Reported measurements

CoSeO4(H2O)6 (monoclinic) | measured | density 2.24 g/cm³
Gd2O3 (cubic) | measured | density 7.63 g/cm³
CoSbTe (marcasite type, 298 K) | measured | density 8.11 g/cm³
Na3As (P63/mmc, Na3As type) | measured | density 2.37 g/cm³
Mg (solid at the melting point, 922 K) | measured | density 1.64 g/cm³
Ca2Fe2O5 | measured | density 3.98 g/cm³
Ca3Cr2Si3O12 (uvarovite garnet) | measured | density 3.9 g/cm³
In2O3 (Ia-3, cubic, Tl2O3 type) | measured | density 7.143 g/cm³
Be2SiO4 (R-3, phenacite, from X-ray cell) | measured | density 2.96 g/cm³
LiFePO4 (triphylite) | measured | density 3.6 g/cm³
CaCe(CO3)2F (synchysite) | measured | density 3.92 g/cm³
Hg2F2 (given as specific gravity) | measured | density 8.73 g/cm³
Os (293 K) | measured | density 22.58 g/cm³
Ni (commercial purity, from specific gravity) | measured | density 8.89 g/cm³
La4O4Se3 (directly measured density) | measured | density 6.19 g/cm³
Pu (δ', body-centred tetragonal, high-temperature phase, actual measurement temperature unclear) | measured | density 16 g/cm³
KNa3Al4Si4O16 (nepheline, hexagonal, bulk density of the crystal, 298 K) | measured | density 2.571 g/cm³
Mn3Co3Si (Pnnm, X phase, directly measured density) | measured | density 6.95 g/cm³
Rh3Pb2Se2 (calculated from X-ray cell) | measured | density 10.76 g/cm³
FeSO4(H2O) (szomolnokite) | measured | density 3.19 g/cm³
Si (solid at melting point, 1687 K) | measured | density 2.31 g/cm³
Al (polycrystal, rod) | measured | density 2.71 g/cm³
SiO2 (quartz (class 32)) | measured | density 2.65 g/cm³
XeF6 (phase IV, cubic) | measured | density 3.73 g/cm³